Measured properties

## Bi2Fe4O9 (Pbam, powder, 18O tracer, mean crystal radius 113 nm, for O, 1073 K)
Measured results
diffusion coefficient: 5e-17 cm²/s

## LiIn (chemical diffusion coefficient (not self-diffusion), maximum within phase's composition range, for Li, 688 K)
Measured results
diffusion coefficient: 4e-05 cm²/s

## CoS (polycrystal, derived from sulfidation rate constant of growing scale, for Co, 1023 K)
Measured results
diffusion coefficient: 2.7e-08 cm²/s

## FeO (Fe1-xO at 0.85 of melting temperature, for O, 1400 K)
Measured results
diffusion coefficient: 1e-11 cm²/s

## Fe (Fm-3m, austenite, chemical diffusion at 1.0 wt% C, for C, 1273 K)
Measured results
diffusion coefficient: 4.43e-07 cm²/s

## Ag0.9201Zn0.0799 (effective (chemical) diffusion coefficient, for Zn, 1023 K)
Measured results
diffusion coefficient: 4.6e-09 cm²/s

## Ag (for O, 1173 K)
Measured results
diffusion coefficient: 2.9e-05 cm²/s

## Na0.9982K0.0018 (polycrystal, for Na, 323 K)
Measured results
diffusion coefficient: 2.26e-08 cm²/s

## Li0.170WO3 (amorphous, film, chemical diffusion coefficient, evaporated film, for Li)
Measured results
diffusion coefficient: 1.5e-11 cm²/s

## Zn16.4Cd8.5Ag75.1 (ternary interdiffusion, main coefficient, Ag as solvent, solvent-fixed frame, for Zn, 873 K)
Measured results
diffusion coefficient: 4.4e-10 cm²/s

## SiO2 (amorphous, vitreous silica, for K, 1273 K)
Measured results
diffusion coefficient: 1e-08 cm²/s

## Si (for Al, 1429 K)
Measured results
diffusion coefficient: 7e-13 cm²/s